CdSnAs2 (polycrystal, 2.7e+18 carriers per cm³, Hall, 300 K) | measured | electron mobility 5600 cm²/(V s)
Pb0.848Ag0.002Sn0.15Se (Fm-3m, 5.2e+19 carriers per cm³, rock-salt, n-type, Sb-doped, Ag counter-doped, Hall, 298 K) | measured | electron mobility 278 cm²/(V s)
SnS2 (n-type, chlorine vapor transport, as grown, Cl impurity, 298 K) | measured | electron mobility 21 cm²/(V s)
ZnO (1e+14 carriers per cm³, approximate value, bulk, weakly n-type, Li-doped (3e16 cm-3), 298 K) | measured | electron mobility 150 cm²/(V s)
ZnO (film, 4.3e+20 carriers per cm³, n-type, Al-doped, ALD at 170 C) | measured | electron mobility 7 cm²/(V s)
GaP0.3As0.7 (6e+17 carriers per cm³, epitaxial, n-type, Se, Te or Sn doped, 300 K) | measured | electron mobility 800 cm²/(V s)
SiC (P63mc, 1.5e+18 carriers per cm³, 6H, n-type, nitrogen doped, compensated, Hall, 298 K) | measured | electron mobility 84 cm²/(V s)
CdTe (2.9e+16 carriers per cm³, n-type, annealed in Cd-saturated solution at 800 C, 300 K) | measured | electron mobility 910 cm²/(V s)
HgTe (F-43m, sphalerite, 77 K) | measured | electron mobility 100000 cm²/(V s)
Si (diamond structure, 298 K) | measured | electron mobility 1600 cm²/(V s)
ZnTe (n-type, unilluminated) | measured | electron mobility 73 cm²/(V s)
SiC (6H, Hall, 600 K) | measured | electron mobility 20 cm²/(V s)
Sn (α, highest reported, 300 K) | measured | electron mobility 1400 cm²/(V s)
Ge (typical value, 300 K) | measured | electron mobility 3900 cm²/(V s)
Ga0.472In0.528As (film, 1.7e+15 carriers per cm³, nominally undoped, n-type, epitaxial on InP, Hall, 300 K) | measured | electron mobility 11000 cm²/(V s)
InSb (film, approximate, 3.6 um film, dislocation scattering, 77 K) | measured | electron mobility 80000 cm²/(V s)
Ag (film, film much thicker than mean free path, Hall, 298 K) | measured | electron mobility 45 cm²/(V s)
ZnTe (highest experimental value, Hall, 300 K) | measured | electron mobility 340 cm²/(V s)
InAs (F-43m, zincblende, carrier density below 1e15 cm-3, 77 K) | measured | electron mobility 300000 cm²/(V s)
InP (8.7e+15 carriers per cm³, undoped, n-type, LEC-grown, Hall) | measured | electron mobility 3297 cm²/(V s)
InAs (resistivity 0.0035 ohm cm, 300 K) | measured | electron mobility 25000 cm²/(V s)
IrSb3 (7.2e+17 carriers per cm³, skutterudite, 298 K) | measured | electron mobility 10 cm²/(V s)
ZnS (purest material, drift, 300 K) | measured | electron mobility 180 cm²/(V s)
Kr (solid, drift, 113 K) | measured | electron mobility 3700 cm²/(V s)
GaP (intrinsic, low impurity concentration, 400 K) | measured | electron mobility 100 cm²/(V s)
Mg2Ge (Fm-3m, antifluorite, 298 K) | measured | electron mobility 520 cm²/(V s)
GaN (film, 6.3e+17 carriers per cm³, n-type, Si-doped, MOVPE epitaxial on sapphire (0001), Hall) | measured | electron mobility 360 cm²/(V s)
Mg2Si (film, 5.2e+16 carriers per cm³, undoped, fine-grained polycrystalline sputtered film on glass, grain-boundary limited, Hall) | measured | electron mobility 5.9 cm²/(V s)
GaN (4e+16 carriers per cm³, undoped, n-type, 77 K) | measured | electron mobility 1500 cm²/(V s)
CdTe (film, p-type polycrystalline film, maximum reported) | measured | electron mobility 300 cm²/(V s)
WO3 (n-type, approximate) | measured | electron mobility 12 cm²/(V s)
GaAs (2.7e+17 carriers per cm³, n-type, unirradiated, annealed, Hall, 298 K) | measured | electron mobility 4870 cm²/(V s)